Laboratory data

Task: give the experimental result for PbSe (band curvature mass, one valley, transverse, 298 K).
Answer: electron mass 0.05 m_e

Q: What electron mass has been measured for CdS (P63mc, wurtzite)?
A: 0.17 m_e.

Task: give the experimental result for InSb (zone-centre conduction band minimum).
Answer: electron mass 0.014 m_e

Task: give the experimental result for Ge (L valley, longitudinal).
Answer: electron mass 1.6 m_e